Measured properties

Task: give the experimental result for GaAs ((100) face, p-type, with Cr).
Answer: Schottky barrier for holes 0.56 eV

Q: What Schottky barrier for holes has been measured for BP (p-type, atomically clean surface, with Au, 300 K)?
A: 0.87 eV.

Q: What Schottky barrier for holes has been measured for Si (p-type, with TiSi2)?
A: 0.49 eV.

Task: give the experimental result for SiC (4H, Al-implanted p-type, 1e20 cm-3, annealed ohmic contact, thermionic field emission analysis, with Ti3SiC2).
Answer: Schottky barrier for holes 0.46 eV

Q: What Schottky barrier for holes has been measured for InSb (interface Fermi level relative to valence band maximum, with Au)?
A: 0 eV.

Q: What Schottky barrier for holes has been measured for GaAs (p-type, with Au)?
A: 0.5 eV.

Q: What Schottky barrier for holes has been measured for SiC (P63mc, (0001) face, 4H, p-type, contact annealed at 300 C, with Ti)?
A: 2.07 eV.

Q: What Schottky barrier for holes has been measured for Si ((111) face, p-type, with IrSi3)?
A: 0.12 eV.

Q: What Schottky barrier for holes has been measured for Si (p-type Si, polycrystalline metal, with ErSi2)?
A: 0.7 eV.

Task: give the experimental result for GaN (p-type, Ti/Al gate stack, before 800 C anneal, with Ti).
Answer: Schottky barrier for holes 2.08 eV

Q: What Schottky barrier for holes has been measured for SiC (P63mc, (0001) face, 4H, p-type, ideality 1.29, with Ni)?
A: 1.31 eV.

Task: give the experimental result for Si (approximate value, with PtSi).
Answer: Schottky barrier for holes 0.2 eV

Q: What Schottky barrier for holes has been measured for GaP (p-type, with Au)?
A: 0.715 eV.

Task: give the experimental result for C (Fd-3m, diamond, chemically cleaned surface, with Au).
Answer: Schottky barrier for holes 1.7 eV

Task: give the experimental result for Si ((111) face, type-B epitaxial interface, p-type, laterally homogeneous, with NiSi2, 298 K).
Answer: Schottky barrier for holes 0.32 eV

Task: give the experimental result for Si ((100) face, epitaxial (100) silicide, tentatively 6-fold interface, with NiSi2).
Answer: Schottky barrier for holes 0.72 eV

Task: give the experimental result for GaP (p-type, with Au).
Answer: Schottky barrier for holes 0.94 eV

Task: give the experimental result for Ge (interface Fermi level relative to valence-band maximum, with Al).
Answer: Schottky barrier for holes 0.18 eV

Q: What Schottky barrier for holes has been measured for InP ((100) face, p-type, chemically etched surface, with Au, 300 K)?
A: 0.93 eV.

Q: What Schottky barrier for holes has been measured for SiC (6H, 300 K value of linear temperature fit, with Ni, 300 K)?
A: 1.62 eV.

Task: give the experimental result for SiC (P63mc, (0001) face, 4H, annealed at 500 C, with Ti0.58W0.42).
Answer: Schottky barrier for holes 1.66 eV

Q: What Schottky barrier for holes has been measured for SiC (P63mc, (0001) face, 4H, p-type, with Au)?
A: 1.57 eV.

Q: What Schottky barrier for holes has been measured for GaAs ((110) face, p-type, atomically clean surface, with Al, 300 K)?
A: 0.63 eV.

Q: What Schottky barrier for holes has been measured for InAs (interface Fermi level relative to valence band maximum, with Au)?
A: 0.47 eV.

Task: give the experimental result for AlSb (p-type, with Cu).
Answer: Schottky barrier for holes 0.44 eV

Task: give the experimental result for CdTe (p-type, stoichiometric surface, cleaved or hydrogen heat treated, with Cr).
Answer: Schottky barrier for holes 0.99 eV

Task: give the experimental result for GaAs (p-type, before Zn penetrates native oxide layer, with Zn).
Answer: Schottky barrier for holes 0.63 eV

Q: What Schottky barrier for holes has been measured for InP ((100) face, p-type, chemically etched surface, with Pd, 300 K)?
A: 0.81 eV.

Q: What Schottky barrier for holes has been measured for Si ((001) face, p-type, not corrected for image-force lowering, with Pt)?
A: 0.22 eV.

Q: What Schottky barrier for holes has been measured for Se (amorphous, with Al)?
A: 1.4 eV.

Task: give the experimental result for CdTe (film, back contact of CdTe solar cell, highest value found, with Mo).
Answer: Schottky barrier for holes 0.51 eV

Task: give the experimental result for Al0.48In0.52As (1.3e+16 carriers per cm³, p-type, anomalously enhanced barrier, with Al).
Answer: Schottky barrier for holes 0.99 eV